{"formula": "ZnSeO4 (298.15 K)", "source": "experimental", "formation enthalpy [kJ/mol]": -665}
{"formula": "CdSiAs2", "source": "experimental", "formation enthalpy [kJ/mol]": -74}
{"formula": "Y(OH)3 (298 K)", "source": "experimental", "formation enthalpy [kJ/mol]": -1440}
{"formula": "UAl2 (cubic, 298 K)", "source": "experimental", "formation enthalpy [kJ/mol]": -99}
{"formula": "MoCl2 (298 K)", "source": "experimental", "formation enthalpy [kJ/mol]": -289}
{"formula": "UN (cubic, 298 K)", "source": "experimental", "formation enthalpy [kJ/mol]": -295}
{"formula": "PrO1.804 (298 K)", "source": "experimental", "formation enthalpy [kJ/mol]": -948}
{"formula": "Ca3(PO4)2 (trigonal)", "source": "experimental", "formation enthalpy [kJ/mol]": -4120}
{"formula": "Sr(NO2)2", "source": "experimental", "formation enthalpy [kJ/mol]": -766}
{"formula": "TiC (Fm-3m, B1, 298 K)", "source": "experimental", "formation enthalpy [kJ/mol]": -184}
{"formula": "HgSO4 (298 K)", "source": "experimental", "formation enthalpy [kJ/mol]": -704}
{"formula": "Li3PO4 (orthorhombic)", "source": "experimental", "formation enthalpy [kJ/mol]": -2090}